{"formula": "LaSi2 (I41/amd, ThSi2 type)", "source": "measured", "density [g/cm³]": 5.17}
{"formula": "U2Si3 (hexagonal, theoretical density)", "source": "measured", "density [g/cm³]": 9.25}
{"formula": "CO2 (solid, dry ice, 194.65 K)", "source": "measured", "density [g/cm³]": 1.562}
{"formula": "LiB3O5 (298 K)", "source": "measured", "density [g/cm³]": 2.47}
{"formula": "TaFeTe4 (Pmn21, β, crystal partly transformed by heating to 450 °C, poor refinement, 295 K)", "source": "measured", "density [g/cm³]": 8.35}
{"formula": "UO2 (uraninite, mineral, from specific gravity)", "source": "measured", "density [g/cm³]": 11}
{"formula": "Mg2Sn (300 K)", "source": "measured", "density [g/cm³]": 3.66}
{"formula": "Al2(SO4)3(H2O)18 (alunogen, artificial)", "source": "measured", "density [g/cm³]": 1.78}
{"formula": "GeF4 (78 K)", "source": "measured", "density [g/cm³]": 3.148}
{"formula": "HgAl2Te4 (chalcopyrite type, tetragonal)", "source": "measured", "density [g/cm³]": 5.79}
{"formula": "Ag (commercial purity)", "source": "measured", "density [g/cm³]": 10.5}
{"formula": "CaZnAsO4(OH) (austinite, specific gravity)", "source": "measured", "density [g/cm³]": 4.12}
{"formula": "Li2B4O7 (I41cd, diomignite, calculated from X-ray cell)", "source": "measured", "density [g/cm³]": 2.437}
{"formula": "Na12Ca3Fe2Si12O36 (Pnnm, imandrite, natural mineral, Fe partly substituted by Mn, Ti, Zr)", "source": "measured", "density [g/cm³]": 2.93}
{"formula": "Ba(Cu0.33Nb0.67)O3 (perovskite-type)", "source": "measured", "density [g/cm³]": 6.568}
{"formula": "Nd3Fe27.0V2.0H4.0 (C2/m, powder)", "source": "measured", "density [g/cm³]": 7.559}